[measured] AlN (P63mc, wurtzite, magnitude, from stacking fault potential, uncertainty 0.032, along c): spontaneous polarisation = 5.5 μC/cm²
[measured] NaNbO3 (perovskite, may be a minimum value from hysteresis loops, 73 K): spontaneous polarisation = 12 μC/cm²
[measured] NH4V(SO4)2(H2O)12 (about 2 K below Curie point, 114 K): spontaneous polarisation = 1 μC/cm²
[measured] (NH4)2KVO2F4 (298 K): spontaneous polarisation = 0.6 μC/cm²
[measured] RbTiOAsO4: spontaneous polarisation = 40 μC/cm²
[measured] Sr0.75Ba0.25Nb2O6 (298 K): spontaneous polarisation = 18 μC/cm²
[measured] BaTiO3 (orthorhombic, approximate value, along a): spontaneous polarisation = 30 μC/cm²
[measured] BiFeO3 (approximate): spontaneous polarisation = 100 μC/cm²
[measured] BiSI (ferroelectric (phase II)): spontaneous polarisation = 7 μC/cm²
[measured] Ba0.75Bi8.32Ti7O27 (BiT-BBTi superlattice-structured (m=3 and m=4) layered perovskite, along a, 298 K): spontaneous polarisation = 52 μC/cm²
[measured] BiMnO3 (ceramic, bulk pellet, 300 K): spontaneous polarisation = 0.23 μC/cm²
[measured] DyMnO3 (approximate, zero magnetic field, spin-cycloidal state, along c, 2 K): spontaneous polarisation = 0.06 μC/cm²
[measured] KH2PO4 (96 K): spontaneous polarisation = 4.75 μC/cm²
[measured] BiFeO3 (remanent, flux-grown, hexagonal indices, along [012], 298 K): spontaneous polarisation = 60 μC/cm²
[measured] BiFeO3 (rhombohedral perovskite): spontaneous polarisation = 100 μC/cm²
[measured] CaMn7O12: spontaneous polarisation = 0.29 μC/cm²